Bandgap
- yttrium(III) hydride: 2.45 eV
- YMn2O5: 1.21 eV